When Mn3Al2Si3O12 (spessartine, synthetic end member) is measured, the unit cell is a = 11.614 Å.

When CdZn2(PO4)2 (graftonite) is measured, the unit cell is a = 9.032 Å, b = 11.417 Å, c = 5.952 Å.

Researchers measured Mg6Al2(CO3)(OH)16(H2O)4 (R-3m, hydrotalcite) and found that its unit cell is a = 6.151 Å, c = 46.5 Å.

Researchers measured Y (Im-3m, bcc, high-temperature phase, above 1478 C) and found that its unit cell is a = 4.08 Å.